| composition | hole mass [m_e], measured |
|---|---|
| MnTe (2.5e+17 carriers per cm³, hexagonal, p-type, from thermopower and resistivity, 100 K) | 0.35 |
| Sb2Te3 (p-type, one type of hole, in the basal plane) | 0.2 |